Laboratory data

| composition | formation enthalpy [kJ/mol], experimental |
|---|---|
| RbF (Fm-3m, B1, 298.15 K) | -557.7 |
| UAl4 (orthorhombic, 298 K) | -130.6 |
| Sb2O4 (298 K) | -907.5 |
| Bi2TeSe2 | -128 |
| Na2SeO4 (orthorhombic, 298 K) | -1080 |
| HfC (298 K) | -208 |
| CuN3 | 281 |
| Ti8O15 (298 K) | -7105 |
| MgSO4 (298 K) | -1261.2 |
| Cu3AsS4 (enargite, 298.15 K) | -179 |
| Co2P (Pnma, C23 type, 298 K) | -196 |
| Sb4O6 (solid I, 298 K) | -1417.1 |
| As4O6 (octahedral, 298 K) | -1313.9 |
| Nb2O5 (298 K) | -1900.8 |
| Na2SO3(H2O)7 (298 K) | -3153 |
| (NH4)2SiF6 (trigonal) | -2689 |
| Ca12Al14O33 (298 K) | -19414 |
| Ba(ClO4)2 (hexagonal) | -789 |
| CuF2 (distorted rutile) | -543 |
| NaBr (298.15 K) | -361.41 |
| S (monoclinic, relative to rhombic S, 298 K) | 0.3 |
| TiO2 (I41/amd, anatase, 298 K) | -940 |
| NbO (298 K) | -419.7 |
| Mn3Si (298 K) | -137 |